Values from experiment

Measurements on Fe2O3 (at 671 nm, hematite, in the basal plane) yield a refractive index of 3.01.
By experiment, one obtains for Na12Mg7(SO4)13(H2O)15 (at 589 nm, loweite, in the basal plane) a refractive index of 1.49.
Measurements on H2O (at 589 nm, ice, single value for anisotropic crystal) yield a refractive index of 1.31.
By experiment, one obtains for FePO4(H2O)2 (Pbca, at 589 nm, strengite, natural mineral, middle principal value) a refractive index of 1.719.
By experiment, one obtains for SiO (amorphous, film, at 700 nm, substrate 30 C) a refractive index of 2.
Measurements on Mg3B7O13Cl (Pca21, at 589 nm, boracite, orthorhombic, greatest principal value) yield a refractive index of 1.673.
Measurements on H2Ca5(AsO4)4(H2O)4 (at 589 nm, sainfeldite, middle principal value) yield a refractive index of 1.61.
Measurements on CaF2 (fluorite, visible, relative to air) yield a refractive index of 1.43.
Measurements on Ca2CuB2(OH)12 (at 589 nm, least principal value) yield a refractive index of 1.585.
By experiment, one obtains for ZnSe (film) a refractive index of 2.4.
Measurements on Tl2SeO4 (at 589 nm, middle principal value) yield a refractive index of 1.9592.
By experiment, one obtains for BaTi4O9 (at 589 nm, orthorhombic, least principal value) a refractive index of 2.38.
By experiment, one obtains for NaF (film, at 550 nm) a refractive index of 1.34.
Measurements on K2Mg(SO4)2(H2O)6 (at 589 nm, monoclinic, greatest principal value) yield a refractive index of 1.476.
Measurements on LiKSi2O5 (at 589 nm, middle principal value) yield a refractive index of 1.54.
Measurements on Ca3Cu5Si9O26 (C2/c, at 589 nm, liebauite, least principal value) yield a refractive index of 1.722.